Values from experiment

As measured, PbSe (clausthalite, 298 K) is found to have a standard entropy of 24.48 cal/(mol K). As measured, ZrO2 (α, 298 K) is found to have a standard entropy of 12.03 cal/(mol K). Au2O3 (298 K) was studied experimentally, and its standard entropy equals 31.15 cal/(mol K). FeMoO4 (298 K) was studied experimentally, and its standard entropy equals 30.9 cal/(mol K). As measured, Sr (298 K) is found to have a standard entropy of 13.3 cal/(mol K). As measured, Hf (hexagonal, 298 K) is found to have a standard entropy of 10.41 cal/(mol K). Ba2Si3O8 (298 K) was studied experimentally, and its standard entropy equals 63.6 cal/(mol K). NiCl2(H2O)2 (298.15 K) was studied experimentally, and its standard entropy equals 42 cal/(mol K). Mn2SiO4 (298 K) was studied experimentally, and its standard entropy equals 36.9 cal/(mol K). As measured, B4C (298 K) is found to have a standard entropy of 6.47 cal/(mol K). SrSiO3 (298 K) was studied experimentally, and its standard entropy equals 22.5 cal/(mol K). As measured, LiAlSiO4 (eucryptite, 298 K) is found to have a standard entropy of 24.7 cal/(mol K). HgO (Pnma, montroydite (red), 298.15 K) was studied experimentally, and its standard entropy equals 16.8 cal/(mol K). As measured, CdSeO3 (298 K) is found to have a standard entropy of 34 cal/(mol K). As measured, Fe0.95O (wustite, 298 K) is found to have a standard entropy of 14 cal/(mol K). Ho2O3 (includes estimated low-temperature extrapolation, 298.15 K) was studied experimentally, and its standard entropy equals 37.8 cal/(mol K). As measured, Ca2SiO4 (298 K) is found to have a standard entropy of 28.8 cal/(mol K). As measured, VOCl (FeOCl type, 298 K) is found to have a standard entropy of 18 cal/(mol K). Si (298 K) was studied experimentally, and its standard entropy equals 4.51 cal/(mol K). FeO (298 K) was studied experimentally, and its standard entropy equals 13.4 cal/(mol K). As measured, KF is found to have a standard entropy of 15.8 cal/(mol K). VC0.88 (randomization entropy of 0.73 cal/mol/K not included, 298.15 K) was studied experimentally, and its standard entropy equals 6.61 cal/(mol K). Li2SiO3 (298 K) was studied experimentally, and its standard entropy equals 19.08 cal/(mol K). As measured, Hg2F2 (298 K) is found to have a standard entropy of 38 cal/(mol K).